Reported measurements

As measured, ZnBr2 (tetragonal) is found to have a melting point of 675 K.